Reported measurements

[experimental] W2B (I4/mcm, CuAl2 type, for B-B): bond length = 2.372 Å
[experimental] HfO2 (CaF2 type, for Hf-O): bond length = 2.22 Å
[experimental] CaAl2Si2O8 (anorthite, mean of four bonds, tetrahedral Al site 0zi0, for Al-O): bond length = 1.755 Å
[experimental] OsO2 (P42/mnm, rutile, four equatorial bonds of octahedron, for Os-O): bond length = 2.006 Å
[experimental] Fe2O3 (γ (maghemite, defect spinel), octahedral site, for Fe-O): bond length = 2.05 Å
[experimental] CaZn2(OH)6(H2O)2 (average over the Ca(OH)4(H2O)2 octahedron, for Ca-O): bond length = 2.34 Å
[experimental] BaMg2Bi2 (P-3m1, Al2CaSi2 type, for Mg-Bi): bond length = 2.95 Å
[experimental] Y0.6Pr0.4Ba2Cu3O7 (orthorhombic, Ba-O(3) bond, for Ba-O): bond length = 2.9553 Å
[experimental] NbS3 (P-1, type I, triclinic, within S2 pair, for S-S): bond length = 2.05 Å
[experimental] Cs2S6 (S(1)-S(2) bond in S6 chain, for S-S): bond length = 1.99 Å
[experimental] Fe2Si2O6 (Pbca, orthoferrosilite, mean of 4, SiB site, for Si-O): bond length = 1.638 Å
[experimental] RhAs3 (Im-3, skutterudite, shorter edge of anion ring, for As-As, 298 K): bond length = 2.47 Å
[experimental] BaSi2 (Pnma, orthorhombic, shortest Ba-Si distance, for Ba-Si): bond length = 3.39 Å
[experimental] PtSb2 (Pa-3, pyrite type, for Pt-Sb): bond length = 2.67 Å
[experimental] MgO (six-coordinate structure, for Mg-O): bond length = 2.11 Å
[experimental] PtO2 (Pnnm, powder, β, CaCl2 type, for Pt-O): bond length = 1.98 Å